Values from experiment

NbOCl2 (longer of two Nb-O distances, for Nb-O) | experimental | bond length 2.11 Å
CdSe (P63mc, wurtzite, for Cd-Se) | experimental | bond length 2.63 Å
Al2TiO5 (Cmcm, tialite, M1 site, shortest distance, for Ti-O) | experimental | bond length 1.821 Å
RbCl (for Rb-Cl) | experimental | bond length 3.267 Å
Ca3Er3Ge2BO13 (F-43m, for B-O) | experimental | bond length 1.49 Å
Dy6C2OI9 (P6/m, C2 unit in non-disordered chain, for C-C, 293 K) | experimental | bond length 1.44 Å
CaPd(CN)4(H2O)5 (C1 site, uncertainty about 0.05 A, for Pd-C) | experimental | bond length 1.92 Å
Lu2O3 (Mn2O3 type, mean M-O distance, six-coordinate metal, for Lu-O) | experimental | bond length 2.22 Å
NaNO2 (for N-O, 298 K) | experimental | bond length 1.244 Å
Lu2SiO5 (C2/c, monoclinic, mean, 7-coordinate Lu(I) site, for Lu-O) | experimental | bond length 2.277 Å
FeP2 (loellingite, four of the six metal-anion bonds, for Fe-P, 298 K) | experimental | bond length 2.264 Å
AgO (I41/a, powder, tetragonal, Ag(I), linear coordination, for Ag-O) | experimental | bond length 2.18 Å
YBa2Cu3O6.91 (Pmmm, orthorhombic, Ba-O(4), O site partially occupied, for Ba-O) | experimental | bond length 2.879 Å
KNiF3 (perovskite, for Ni-F) | experimental | bond length 2.01 Å
LaOAgS (P4/nmm, for Ag-S) | experimental | bond length 2.673 Å
Mg (P63/mmc, hcp, for Mg-Mg, 298 K) | experimental | bond length 3.197 Å